Values from experiment

Experiment gives In (A6) a melting point of 156.6 °C.
Experiments find that Li1.08Zn0.92Ge (incongruent, peritectic decomposition) has a melting point of 620 °C.
Experiments find that Na2SiO3(H2O)6 (α) has a melting point of 70 °C.
Experiment gives Na2S(H2O)9 (incongruent) a melting point of 49 °C.
Experiment gives CS2 a melting point of -110.8 °C.
Experiments find that H2 (solid) has a melting point of -259.18 °C.
Experiments find that CuGaTe2 has a melting point of 872 °C.
Experiment gives FeGe2 (incongruent, peritectic) a melting point of 840 °C.
Experiment gives TiSi (incongruent, peritectic) a melting point of 1570 °C.
Experiments find that KH2AsO4 (I-42d, tetragonal) has a melting point of 288 °C.
Experiment gives Tc a melting point of 2157 °C.
Experiments find that H2SO4 (100% acid) has a melting point of 10.36 °C.
Experiment gives BeO (ceramic, α, ~99% pure) a melting point of 2570 °C.
Experiment gives S2Cl2 a melting point of -77 °C.
Experiments find that N2H4(HCl) (solid) has a melting point of 92.6 °C.
Experiment gives Cu2CdSnSe4 (incongruent) a melting point of 768 °C.
Experiments find that Pd0.5Co0.5 (minimum of liquidus and solidus) has a melting point of 1217 °C.
Experiments find that Sr14Cu24O41 (incongruent) has a melting point of 955 °C.
Experiment gives Fe4Mo2C a melting point of 1400 °C.
Experiment gives TlNO3 a melting point of 206.2 °C.
Experiment gives ZrTe5 a melting point of 505 °C.
Experiments find that Al2O3 (approximate) has a melting point of 2025 °C.
Experiment gives Al2O3 (corundum, approximate) a melting point of 2020 °C.
Experiments find that BaF2 (cubic) has a melting point of 1368 °C.